## Pb10Ge3Cr3O24F2 (P63/m, powder, apatite, nominal composition)
Experimental results
unit cell: c = 7.49 Å

## BaTiO3 (P4mm, tetragonal)
Experimental results
unit cell: a = 3.999 Å, c = 4.017 Å